Measured properties

Task: give the experimental result for GaAs (approximate value, for Mg).
Answer: activation energy of diffusion 2.5 eV

Q: What activation energy of diffusion has been measured for Si (interstitial, for Au, 773 K)?
A: 0.4 eV.

Task: give the experimental result for Si (for C).
Answer: activation energy of diffusion 3.2 eV

Q: What activation energy of diffusion has been measured for Fe (bcc, for C)?
A: 0.91 eV.

Q: What activation energy of diffusion has been measured for Si (neutral vacancy component, intrinsic, for P)?
A: 3.7 eV.

Task: give the experimental result for SiO2 (amorphous, film, P2O5 vapour source in N2, P about 1e21 cm-3, for P).
Answer: activation energy of diffusion 2.3 eV

Q: What activation energy of diffusion has been measured for W (for Zr)?
A: 3.3 eV.

Q: What activation energy of diffusion has been measured for Fe (γ (fcc), for C)?
A: 1.5 eV.

Q: What activation energy of diffusion has been measured for Zr2PdH1.94 (tetragonal, for H, 260 to 540 K)?
A: 0.37 eV.

Task: give the experimental result for Si (singly negative vacancy component, for P).
Answer: activation energy of diffusion 4 eV

Task: give the experimental result for Cu (self-diffusion, for Cu).
Answer: activation energy of diffusion 2 eV

Task: give the experimental result for NiFe2O4 (Fd-3m, spinel, 55Fe tracer, for Fe).
Answer: activation energy of diffusion 3.6 eV

Task: give the experimental result for MgO (for O).
Answer: activation energy of diffusion 2.6 eV

Q: What activation energy of diffusion has been measured for Pd (dilute alpha-phase Pd-D, mean of five measurements, for D)?
A: 0.22 eV.

Task: give the experimental result for ZnS (self-diffusion, Zn pressure 1 atm, reassessed data, for Zn, 1200 to 1346 K).
Answer: activation energy of diffusion 3.9 eV

Q: What activation energy of diffusion has been measured for CdTe (condition labelled I, undefined, for Te, 873 to 1173 K)?
A: 1.4 eV.

Q: What activation energy of diffusion has been measured for Si (for Cr)?
A: 1 eV.

Task: give the experimental result for Fe (ferrite, for Cr).
Answer: activation energy of diffusion 2.5 eV

Q: What activation energy of diffusion has been measured for V (bcc, dilute limit, lower of two temperature ranges, for H)?
A: 0.045 eV.

Task: give the experimental result for Ge (for Ge, 1003 to 1203 K).
Answer: activation energy of diffusion 3 eV

Task: give the experimental result for Si (interstitial mechanism, for H).
Answer: activation energy of diffusion 0.48 eV

Task: give the experimental result for Ag (fcc, for Au).
Answer: activation energy of diffusion 2 eV

Task: give the experimental result for GaAs (for Se, 700 to 1250 K).
Answer: activation energy of diffusion 4.2 eV

Task: give the experimental result for Ag (Sb-124 tracer, trace amounts, for Sb, 922 to 1208 K).
Answer: activation energy of diffusion 1.7 eV

Task: give the experimental result for SiO2 (amorphous, fused silica, diffusion of water, for H2O).
Answer: activation energy of diffusion 0.79 eV

Task: give the experimental result for Cu2O (oxide layer during growth on copper, for Cu, 1073 to 1273 K).
Answer: activation energy of diffusion 1.6 eV

Task: give the experimental result for CdS (for In, in the basal plane, 923 to 1203 K).
Answer: activation energy of diffusion 2 eV

Q: What activation energy of diffusion has been measured for Al (fcc, for Al)?
A: 1.3 eV.

Q: What activation energy of diffusion has been measured for ZnO (substitutional In, ion-implanted, effective migration energy, for In)?
A: 1.5 eV.

Task: give the experimental result for Si (intrinsic, for Si, 1128 to 1448 K).
Answer: activation energy of diffusion 4.7 eV

Task: give the experimental result for CsC24 (stage-2 graphite intercalation compound, for Cs).
Answer: activation energy of diffusion 0.077 eV

Task: give the experimental result for Ge (for Ge, 1003 to 1203 K).
Answer: activation energy of diffusion 3.1 eV